Values from experiment

## Li2B4O7 (along a, 293 to 308 K)
Lab-measured results
linear thermal expansion coefficient: 11 10⁻⁶/K

## Ti (α cph)
Lab-measured results
linear thermal expansion coefficient: 9 10⁻⁶/K

## Ir (323 K)
Lab-measured results
linear thermal expansion coefficient: 7.08 10⁻⁶/K

## VC
Lab-measured results
linear thermal expansion coefficient: 8.29 10⁻⁶/K

## Sr2MgMo0.8Nb0.2O6 (perovskite, oxygen-deficient, in 5% H2-N2, 573 to 1273 K)
Lab-measured results
linear thermal expansion coefficient: 14.6 10⁻⁶/K

## ZrC (ceramic, 5% porosity, 600 K)
Lab-measured results
linear thermal expansion coefficient: 5.1 10⁻⁶/K

## La2S3
Lab-measured results
linear thermal expansion coefficient: 10.4 10⁻⁶/K

## Si (100 K)
Lab-measured results
linear thermal expansion coefficient: -0.34 10⁻⁶/K

## BeO (P63mc, wurtzite, mean, 293 to 1273 K)
Lab-measured results
linear thermal expansion coefficient: 9.3 10⁻⁶/K

## Fe3O4 (magnetite, 273 to 373 K)
Lab-measured results
linear thermal expansion coefficient: 9.54 10⁻⁶/K

## Si3N4 (polymorph unclear, along a)
Lab-measured results
linear thermal expansion coefficient: 3.01 10⁻⁶/K

## Y3Al5O12
Lab-measured results
linear thermal expansion coefficient: 7.7 10⁻⁶/K